Experimental results

As measured, Cr2O3 (R-3c, corundum, in the basal plane) is found to have an electronic permittivity of 6.2.

As measured, LiCl (Fm-3m, rocksalt, long-wavelength electronic) is found to have an electronic permittivity of 2.7.

NaCl (square of refractive index) was studied experimentally, and its electronic permittivity equals 2.37.

As measured, KCl (square of refractive index) is found to have an electronic permittivity of 2.13.

SiO2 (quartz, at optical frequencies, in the basal plane) was studied experimentally, and its electronic permittivity equals 2.36.

CdS (along a) was studied experimentally, and its electronic permittivity equals 5.53.

As measured, AlN is found to have an electronic permittivity of 4.6.

As measured, InAs (F-43m, zincblende) is found to have an electronic permittivity of 12.31.

As measured, LaCl3 (hexagonal, in the basal plane) is found to have an electronic permittivity of 3.71.

CdGeAs2 (amorphous) was studied experimentally, and its electronic permittivity equals 14.3.

As measured, PbSe (low temperature) is found to have an electronic permittivity of 22.9.

SnO2 (P42/mnm, rutile, along c) was studied experimentally, and its electronic permittivity equals 4.17.

As measured, NiO is found to have an electronic permittivity of 5.4.

Si (n-type, from image-force lowering at Au contacts; same value as infrared optical (3-15 um)) was studied experimentally, and its electronic permittivity equals 12.

KAl3Si3O10(OH)2 (muscovite, at optical frequencies, along c) was studied experimentally, and its electronic permittivity equals 2.6.

As measured, AgBr (table mostly at 300 K) is found to have an electronic permittivity of 4.6.